Reported measurements

composition, source, transverse speed of sound [km/s]
"GaP (polarised along [110], along [001], 300 K)", experimental, 4.1
Na0.88Ca0.12Al1.12Si2.88O8 (albite), experimental, 3.6
Ti, experimental, 3.2
BaSO4 (barite), experimental, 2.3
"TiO2 (P42/mnm, polycrystal, rutile)", experimental, 5.2
"Zn (hexagonal, along c, 293 K)", experimental, 2.3
GaP, experimental, 3.8
"SiO2 (quartz, AC-cut, propagation normal to the cut)", experimental, 3.3
"Na0.47Ca0.53Al1.53Si2.47O8 (plagioclase, displacement along [100], along [010])", experimental, 3.6
"TlCdF3 (Pm-3m, perovskite (cubic), Hill average from single-crystal constants, 298 K)", experimental, 1.8
"CaSnO3 (polycrystal, orthorhombic)", experimental, 4
"Mg2SiO4 (forsterite, displacement along [010], along [100])", experimental, 5
"SiO2 (α, along Y)", experimental, 3.8